Experimental results

formula, source, band gap [eV]
Cs8Cu2GeSe14 (monoclinic), experimental, 1.5
Al0.23Ga0.77As (film), experimental, 1.7
Rb4Ta6O17 (Ni-loaded photocatalyst), experimental, 4.1
"As2S3 (amorphous, film)", experimental, 2.3
CdSe (298 K), experimental, 1.8
"Ar (solid, ionization to conduction band bottom)", experimental, 14.2
PbTe, experimental, 0.3
Fe2TiO5, experimental, 2.2